Values from experiment

Ni2P (P-62m, powder, Ni2P type, 298 K) was studied experimentally, and its unit cell equals a = 5.864 Å.
As measured, Ni3W16C6 (hexagonal) is found to have a unit cell of a = 7.818 Å, c = 7.818 Å.